Laboratory data

| formula | Curie-Weiss temperature [K], lab-measured |
|---|---|
| Tm (in the basal plane) | -17 |
| K8(AlSiO4)6 (sodalite) | -400 |
| DyMn2 | -15 |
| NdAgSi (P6/mmm, AlB2 type) | 17 |
| PuNi2 (Fd-3m, cubic Laves phase (MgCu2 type)) | -1200 |
| Pd0.99Fe0.01 (Fm-3m, fcc, modified Curie-Weiss fit, moment scaled with matrix susceptibility) | 55 |
| UMn2 (Fd-3m, MgCu2 type (C15), from linear 1/chi above 260 K) | -1977 |
| K4MnCl6 (R-3c, K4CdCl6 type, from data below 4 K) | -1.7 |